Reported measurements

Zn0.99Mn0.01O (P63mc, powder, wurtzite) | measured | unit cell a = 3.25 Å, c = 5.2 Å
Na2Si4O9 (ertixiite, cubic) | measured | unit cell a = 5.97 Å
Tm2PbS4 (orthorhombic) | measured | unit cell a = 11.83 Å, b = 14.1 Å, c = 3.98 Å
CuInS2 (I-42d, chalcopyrite) | measured | unit cell c = 11.14 Å
Cu3TiO4 (P63/mmc, β, hexagonal) | measured | unit cell a = 3.04 Å, c = 11.46 Å
La0.7Ca0.3MnO3 (orthorhombic perovskite, 298 K) | measured | unit cell a = 5.45 Å, b = 5.47 Å, c = 7.69 Å
Pb2Ga2S5 (orthorhombic) | measured | unit cell b = 11.97 Å
FeNiGe (P63/mmc, NiAs type) | measured | unit cell a = 4.01 Å